composition, source, piezoelectric coefficient d33 [pC/N]
"PbZn0.2933Nb0.5867Ti0.12O3 (tetragonal perovskite, single-domain, 298 K)", experimental, 541
KB5O8(H2O)4 (orthorhombic), experimental, 5.5
"Na0.475K0.475Li0.05Nb0.95Ta0.05O3 (ceramic, sintered with Li2O aid, 95% dense)", experimental, 250
"Pb0.94Sr0.05La0.01(Zr0.58Ti0.42)O3 (ceramic, perovskite, poled, 97-98% dense)", experimental, 427
"K0.47Na0.53NbO3 (poled along [001]C, along [001], 298 K)", experimental, 250
Ba0.85Ca0.15Zr0.1Ti0.9O3 (ceramic), experimental, 620
"K0.5Na0.5Ta0.45Nb0.55O3 (poled at 2000 V/mm, 298 K)", experimental, 24
"ZnO (P63mc, wurtzite)", experimental, 11.67
"K0.5Na0.5NbO3 (doped with 0.5% MnO2, along [001])", experimental, 270
"((K0.5Na0.5)0.95Li0.05Nb0.93Sb0.07O3)0.96(BaZrO3)0.04 (ceramic, perovskite, R-T coexistence, 298 K)", experimental, 425
"InN (P63mc, film, wurtzite)", experimental, 3.12
"(Bi0.5Na0.5)0.94Ba0.06TiO3 (ceramic, perovskite, poled ceramic)", experimental, 117
(BiFeO3)0.66(BaTiO3)0.3(BiMg0.5Ti0.5O3)0.04, experimental, 184
AlN (approximate typical value), experimental, 6
"K0.399Na0.551Li0.05Nb0.95Sb0.05O3 (ceramic, perovskite)", experimental, 270
"Bi0.62Pb0.38Mg0.31Ti0.69O3 (ceramic, sintered at 1075 C)", experimental, 237
"(K0.475Na0.475Li0.05)(Nb0.92Ta0.05Sb0.03)O3 (ceramic, poled, with 0.4 wt% CeO2 and 0.4 wt% MnO2 added)", experimental, 200
Bi0.5K0.5TiO3 (ceramic), experimental, 69
"K0.5Na0.5NbO3 (ceramic, perovskite, textured, F001 88%)", experimental, 180
"GaN (P63mc, wurtzite)", experimental, 3.7
"Ba0.97Ca0.03Ti0.9995Mn0.0005O3 (ceramic, 3 at.% Li-doped, poled, 96.9% dense)", experimental, 234
"PbMg0.1333Nb0.2667Zr0.25Ti0.35O3 (ceramic, textured, F001 90%, along [001])", experimental, 1100
"Bi0.54La0.06Pb0.4Ga0.03Fe0.57Ti0.4O3 (ceramic, perovskite, poled, morphotropic phase boundary composition, 298 K)", experimental, 163
"(K0.5Na0.5NbO3)0.97(CaTiO3)0.03 (ceramic, 98% dense, morphotropic phase boundary composition)", experimental, 117